Si (acceptor, negatively charged complex, after electron irradiation, for vacancy-oxygen complex V-O (A-center)) by measurement -> defect level below the conduction band 0.17 eV
GaN (carbon-related deep level, for C) by measurement -> defect level below the conduction band 0.11 eV
Si (acceptor, single negative charge state, for divacancy) by measurement -> defect level below the conduction band 0.42 eV
Si (acceptor, for Fe-B pair) by measurement -> defect level below the conduction band 0.26 eV